Laboratory data

formula, source, diffusion prefactor D0 [cm²/s]
"Fe0.3Ni0.7 (polycrystal, chemical interdiffusion coefficient, for Ni, 1193 to 1573 K)", experimental, 2.89
"CdTe (for Cu, 563 to 623 K)", experimental, 8.2e-08
"Pt (for Fe, 1273 to 1673 K)", experimental, 0.025
"Ni (chemical diffusion, 0-0.7 at% Al, for Al, 1373 to 1553 K)", experimental, 1.87
"Si (singly negative defect component, equilibrium, for As)", experimental, 12
Al (for Cu), experimental, 2
"Ti (P63/mmc, α, for C, 973 to 1153 K)", experimental, 5.06
"SiO2 (amorphous, for Au)", experimental, 8.2e-10
"Pd (α, tritium; solubility converted from hydrogen data, for T, 473 to 873 K)", experimental, 0.0021
"Co2Ti (interdiffusion, 30-32 at% Ti, for Co-Ti, 1173 to 1413 K)", experimental, 0.28
"Co (fcc, for Ni)", experimental, 0.43
"Cr0.51Fe0.49 (for Fe, 1313 to 1673 K)", experimental, 250